Measured properties

formula & method & unit cell \\
\hline
Mg2SiO4 (Fd-3m, γ (spinel), 300 K) & experiment & a = 8.08 Å \\
Cs3(AuBr4)2Br3 & experiment & a = 7.71 Å, b = 16.06 Å, c = 18.45 Å \\
Ca2P4O12(H2O)4 (monoclinic) & experiment & a = 7.67 Å, b = 12.89 Å, c = 7.14 Å \\
Cr3Ga (Pm-3n, Cr3Si type) & experiment & a = 4.64 Å \\